Experimental results

Researchers measured Ti0.8599Nb0.0801Mo0.0600 (annealed 1050 C and water quenched) and found that its superconducting temperature is 4.8 K.

Researchers measured YBa2Cu3O6Cl (onset; nominal composition) and found that its superconducting temperature is 72 K.

Researchers measured Y2Ba4Cu7O15 (Y-247, optimum value) and found that its superconducting temperature is 95 K.

Researchers measured Mo0.5Ru0.5 and found that its superconducting temperature is 10 K.

When Tl1.7Ba2Ca2.3Cu3O10 (polycrystal) is measured, the superconducting temperature is 125 K.

Researchers measured C (film, diamond, B-doped, 8.7e21 B/cm3 by SIMS) and found that its superconducting temperature is 2.6 K.

Researchers measured YBa2Cu3O7 (film, zero resistance, 400 nm thick c-axis film on SrTiO3) and found that its superconducting temperature is 89 K.

Researchers measured Ta0.335Sc0.111Mo0.224Hf0.11Zr0.11Ti0.11 (Im-3m, bcc) and found that its superconducting temperature is 2.9 K.

When Cd (polycrystal, zero field) is measured, the superconducting temperature is 0.55 K.

When ErRh4B4 (polycrystal, upper transition of reentrant superconductor) is measured, the superconducting temperature is 8.7 K.

When Y2Rh3Si5 (U2Co3Si5 type, oI40) is measured, the superconducting temperature is 2.7 K.

Researchers measured CuAl2 (I4/mcm, C16) and found that its superconducting temperature is 0.65 K.

When V1.4Nb1.4Mo0.2Al0.5Ga0.5 (Pm-3n, A15) is measured, the superconducting temperature is 10 K.

When KTl1.5C4 (stage I graphite intercalation compound) is measured, the superconducting temperature is 2.7 K.

When Nb3Sn (polycrystal, A15, midpoint, doped with 4 at.% Ta) is measured, the superconducting temperature is 18 K.

When Tl0.5Pb0.5Sr2Ca0.8Y0.2Cu2O7 (approximate onset, oxygen content 7-delta) is measured, the superconducting temperature is 110 K.

Researchers measured B4Ir4Tm (P42/nmc, tP18 (B4CeCo4 type)) and found that its superconducting temperature is 1.6 K.

When HfOs2 is measured, the superconducting temperature is 2.7 K.

Researchers measured Bi2Sr2CaCu2O8 (2212, onset) and found that its superconducting temperature is 93 K.

When Bi2Sr2Ca2Cu3O10 (pseudo-tetragonal Bi-2223, approximate) is measured, the superconducting temperature is 110 K.

Researchers measured Tl2Ba2CuO6 (2201) and found that its superconducting temperature is 80 K.

When Al (polycrystal, transition midpoint, zero field) is measured, the superconducting temperature is 1.2 K.

Researchers measured TlBa2Ca2Cu3O9 and found that its superconducting temperature is 125 K.

When ErOs1.1Sn2.7 (Pr3Rh4Sn13 type, cP40) is measured, the superconducting temperature is 1.3 K.

When Al5Nb44Ti35V5Zr11 (Im-3m, bcc) is measured, the superconducting temperature is 6.8 K.

When Hg2K (orthorhombic) is measured, the superconducting temperature is 1.2 K.

When Y0.9Ti0.1C1.45 (A2C3 structure, cubic) is measured, the superconducting temperature is 14 K.

When Mo6S6Br2 is measured, the superconducting temperature is 14 K.

When Bi2Sr2CaCu2O8 (Bi-2212, zero resistivity) is measured, the superconducting temperature is 85 K.

When V3Ga (A-15) is measured, the superconducting temperature is 17 K.

Researchers measured YBa2(Cu0.92Fe0.08)3O7 (oxygen-loaded, oxygen content nominal (7-x, x not stated)) and found that its superconducting temperature is 34 K.

When LaRu4P12 (LaFe4P12 type) is measured, the superconducting temperature is 7.2 K.